Measured properties

MoO3 (Pnma, film, α, orthorhombic, highest observed Raman mode, Ag, 298 K) | lab-measured | highest zone-centre phonon 994 cm⁻¹